Values from experiment

Q: What Vickers hardness has been measured for MoSi2 (ceramic, 99.6% dense, spark plasma sintered, 298 K)?
A: 12 GPa.

Q: What Vickers hardness has been measured for MoS2 ((001) face, hexagonal, microhardness, basal plane)?
A: 0.31 GPa.